Measured properties

TiC (1 kgf load, 1123 K) | experimental | Knoop hardness 3.7 GPa
MgO (500 gm load, approximate average over grain sizes, 298 K) | experimental | Knoop hardness 8 GPa
SiC (P63mc, 4H) | experimental | Knoop hardness 28.8 GPa
SiC (ceramic, 1.65 wt% Al additive, hot pressed 1900 C, mixed polytypes) | experimental | Knoop hardness 20.1 GPa
ZrSi2 (orthorhombic) | experimental | Knoop hardness 9.8 GPa
Al2O3 (ceramic, hot pressed) | experimental | Knoop hardness 15.2 GPa
SiO2 (amorphous, fibres) | experimental | Knoop hardness 7.8 GPa
LiNbO3 ((0001) face, long edge of indenter along [11-20], along [11-20], 298 K) | experimental | Knoop hardness 5.6 GPa
SiO2 (amorphous) | experimental | Knoop hardness 7.8 GPa
HfC (Fm-3m, NaCl structure, minimum over indenter orientations and crystal faces) | experimental | Knoop hardness 18.5 GPa
CaF2 (cubic, minimum over indenter orientations and crystal faces) | experimental | Knoop hardness 1.57 GPa
C (Fd-3m, (001) face, diamond, type II, along [110], 298 K) | experimental | Knoop hardness 91 GPa
Si ((111) face, unimplanted, load 0.245 N) | experimental | Knoop hardness 8.41 GPa
Si3N4 (ceramic, hot-pressed, 100 g load) | experimental | Knoop hardness 16.4 GPa
SiC (ceramic, 1000 g load, mixed 4H/6H, powder with 0.38 wt% O) | experimental | Knoop hardness 21.53 GPa
Al2O3 (ceramic, 99.7 wt% commercial sintered alumina, specific density above 3.7) | experimental | Knoop hardness 23 GPa